{"formula": "Nb3Ge (Pm-3n, powder, β-W)", "source": "lab-measured", "unit cell": "a = 5.168 Å"}
{"formula": "(SnSe)2.3VSe2 (film)", "source": "lab-measured", "unit cell": "c = 17.828 Å"}
{"formula": "BaFe3(AsO4)2(OH)5 (R-3m, alunite-type)", "source": "lab-measured", "unit cell": "a = 7.424 Å, c = 17.494 Å"}
{"formula": "CaSO4 (anhydrite)", "source": "lab-measured", "unit cell": "a = 6.24 Å, b = 6.99 Å, c = 7 Å"}
{"formula": "CuSm3SiS7 (hexagonal)", "source": "lab-measured", "unit cell": "a = 10.019 Å"}
{"formula": "Yb2O3 (Ia-3, D5_3 (bixbyite type))", "source": "lab-measured", "unit cell": "a = 10.41 Å"}
{"formula": "AgBiS2 (Fm-3m, B1, modification above 210 C)", "source": "lab-measured", "unit cell": "a = 5.64 Å"}
{"formula": "Pb7Sb4S13 (orthorhombic)", "source": "lab-measured", "unit cell": "a = 23.488 Å, b = 25.22 Å, c = 4.082 Å"}
{"formula": "Cd3As2 (P42/nmc, α'', tetragonal, 750 K)", "source": "lab-measured", "unit cell": "a = 9.036 Å, c = 12.661 Å"}
{"formula": "Zn0.73Mg0.16Mn0.08Fe0.99(SO4)2.04(OH)0.82(H2O)7 (zincobotryogen, natural crystal, microprobe composition)", "source": "lab-measured", "unit cell": "a = 10.504 Å, b = 17.801 Å, c = 7.126 Å"}
{"formula": "SiO2 (low cristobalite, tetragonal)", "source": "lab-measured", "unit cell": "a = 4.97 Å, c = 6.93 Å"}
{"formula": "Nd2O2Se (P-3m1, hexagonal La2O3 type)", "source": "lab-measured", "unit cell": "a = 3.975 Å, c = 6.985 Å"}
{"formula": "Co2Gd (Fd-3m, C15 Cu2Mg type)", "source": "lab-measured", "unit cell": "a = 7.23 Å"}
{"formula": "EuSi2 (I41/amd, α-ThSi2 type)", "source": "lab-measured", "unit cell": "a = 4.297 Å, c = 13.704 Å"}
{"formula": "FeAsS (arsenopyrite type, 298 K)", "source": "lab-measured", "unit cell": "a = 5.749 Å"}
{"formula": "Sr(Ni0.5U0.5)O3 (Fm-3m, (NH4)3FeF6 type)", "source": "lab-measured", "unit cell": "a = 8.15 Å"}